Measurements on Ba0.5Sr1.5Zn2Fe12O22 (R-3m, powder, Y-type hexaferrite, sonochemical co-precipitation sample, 298 K) yield a unit cell of a = 5.842 Å, c = 43.681 Å. By experiment, one obtains for K4MnCl6 (R-3c, chlormanganokalite) a unit cell of a = 11.93 Å, c = 14.79 Å. By experiment, one obtains for Na3La9(BO3)8O3 (powder, hexagonal) a unit cell of c = 8.727 Å. By experiment, one obtains for AlTh2H4 (I4/mcm, AlTh2H4 type) a unit cell of a = 7.632 Å, c = 6.531 Å. Measurements on Zn5(OH)8Cl2(H2O) (R-3m, simonkolleite) yield a unit cell of a = 6.334 Å, c = 23.58 Å. Measurements on Pb3(SeO3)Cl4(H2O) (orlandiite, triclinic) yield a unit cell of b = 8.43 Å. Measurements on Tl0.85Cr0.15Sr2CaCu2O7 (polycrystal, Tl-1212) yield a unit cell of a = 3.82 Å, c = 12.019 Å. By experiment, one obtains for BaTiO3 (perovskite, cubic or pseudocubic perovskite cell; oxygen content given as 3-x) a unit cell of a = 3.98 Å. Measurements on LaH2 (Fm-3m, fluorite, 298 K) yield a unit cell of a = 5.666 Å. By experiment, one obtains for Be (α, hexagonal, 293 K) a unit cell of a = 2.286 Å, c = 3.584 Å. Measurements on Co2MnSn (Fm-3m, L2_1 (Heusler)) yield a unit cell of a = 5.989 Å. By experiment, one obtains for SrMo0.5Ni0.5O3 (perovskite, cubic, above 230 C) a unit cell of a = 7.878 Å. Measurements on Li5Zn8Al5(GeO4)9 (mixed spinel) yield a unit cell of a = 8.189 Å. Measurements on Gd2WO6 yield a unit cell of a = 16.69 Å, b = 11.19 Å, c = 5.427 Å. By experiment, one obtains for Dy (orthorhombic, low-temperature phase, below 86 K) a unit cell of a = 3.595 Å, b = 6.183 Å, c = 5.677 Å. By experiment, one obtains for SmOBr (P4/nmm, PbFCl type) a unit cell of a = 3.952 Å. Measurements on CdPr (Pm-3m, CsCl type, 298 K) yield a unit cell of a = 3.829 Å. By experiment, one obtains for KCoF3 (tetragonal, 78 K) a unit cell of a = 4.057 Å, c = 4.049 Å. By experiment, one obtains for GdFeO3 (GdFeO3 type) a unit cell of a = 5.346 Å, b = 5.616 Å, c = 7.668 Å. Measurements on Fe1.78S2 (B8, monoclinically deformed, natural material) yield a unit cell of a = 5.94 Å, b = 3.43 Å, c = 5.69 Å. Measurements on USn3 (Pm-3m, Cu3Au type, 298 K) yield a unit cell of a = 4.626 Å. Measurements on Ni53Mn25Ga22 (I4/mmm, powder, tetragonal, 273 K) yield a unit cell of a = 3.854 Å, c = 6.591 Å. Measurements on Ca2Al(OH)6MnO4 yield a unit cell of a = 5.75 Å, c = 9.6 Å. By experiment, one obtains for PNCa3 (orthorhombic anti-perovskite, 305 K) a unit cell of a = 6.709 Å, b = 6.658 Å, c = 9.452 Å.